Experiments find that PbTe (longitudinal, 298 K) has an electron mass of 0.21 m_e.